Reported measurements

MgO (Fm-3m, NaCl type) by measurement -> melting point 2815 °C
CdI2 (α) by measurement -> melting point 387 °C
Mn (99.4% Mn) by measurement -> melting point 1244 °C
N2O4 (solid) by measurement -> melting point -13 °C
FeAl by measurement -> melting point 1250 °C
MgO (commercial fused magnesia) by measurement -> melting point 2800 °C
Ir by measurement -> melting point 2453 °C
UO2 by measurement -> melting point 2860 °C
Fe (δ) by measurement -> melting point 1536 °C
KNO3 by measurement -> melting point 345 °C
SiO2 (crystalline silica) by measurement -> melting point 1713 °C
NbCl5 by measurement -> melting point 208 °C
CdSe (P63mc, wurtzite) by measurement -> melting point 1240 °C
CdPr2Se4 (I-43d, Th3P4 type) by measurement -> melting point 1427 °C
Th by measurement -> melting point 1730 °C
S (β, monoclinic, natural melting point) by measurement -> melting point 114.6 °C
WF6 by measurement -> melting point -0.4 °C
Mg9Sr by measurement -> melting point 606 °C
NbC (face-centred cubic) by measurement -> melting point 3480 °C
KAlSi2O6 (leucite) by measurement -> melting point 1680 °C
Pu2O3 (in He) by measurement -> melting point 2085 °C
Na2WO4 by measurement -> melting point 698 °C
ZnGeP2 (or peritectic or liquidus temperature) by measurement -> melting point 1020 °C
Al2O3 (polycrystal, α, commercial fibre, 99 wt% Al2O3) by measurement -> melting point 2045 °C
Xe (Fm-3m, fcc) by measurement -> melting point -111.9 °C
As2Te3 (monoclinic) by measurement -> melting point 362 °C
VO (nonstoichiometric) by measurement -> melting point 1790 °C
Ag2Se (high naumannite) by measurement -> melting point 897 °C
UO2(NO3)2(H2O)6 (orthorhombic) by measurement -> melting point 60.2 °C
K2Mg2(SO4)3 by measurement -> melting point 930 °C
Bi2Te3 by measurement -> melting point 583 °C
MgO (approximate) by measurement -> melting point 2800 °C